Measured properties

According to lab measurements, EuS0.9985Cl0.0015 (Fm-3m, rock-salt) has a Curie temperature of 18 K. In the laboratory, Fe2.8Sn0.2O4 (powder, inverse spinel) shows a Curie temperature of 680 K. In the laboratory, Y3Co5Ni8B2 shows a Curie temperature of 241 K. In the laboratory, TiCrIr2B2 shows a Curie temperature of 275 K. In the laboratory, Ni0.349Fe0.651 (36 wt% Ni permalloy) shows a Curie temperature of 503.1 K. In the laboratory, LiMnCrF6 shows a Curie temperature of 23 K. According to lab measurements, Mn1.075Sb (P63/mmc, NiAs type) has a Curie temperature of 516 K. According to lab measurements, NiCr2O4 (ferrimagnetic transition, with crystal distortion) has a Curie temperature of 65 K. In the laboratory, Fe7Se8 shows a Curie temperature of 448 K. According to lab measurements, Dy0.25Er0.75Al2 (listed as T_C or temperature of peak magnetocaloric effect) has a Curie temperature of 24.4 K. In the laboratory, Co2.2Mn0.8O4 (approximate) shows a Curie temperature of 188 K. According to lab measurements, Co16Fe4Al3B6 has a Curie temperature of 623 K.